## SrFe2(As0.65P0.35)2 (optimal isovalent doping, approximate composition)
Lab-measured results
superconducting temperature: 33 K

## PtGa2.33
Lab-measured results
superconducting temperature: 2.9 K

## Bi2Ir (monoclinic)
Lab-measured results
superconducting temperature: 2.2 K

## YBa2Cu3O7 (oxygen content 7-x)
Lab-measured results
superconducting temperature: 93 K